YNiBC is metallic, so its gap is 0 eV. SrC6 is a metal, with no gap. Another example is tetraboron carbide (B4C), with a gap of 2.09 eV. C (diamond) is an insulator with a gap of around 5.47 eV.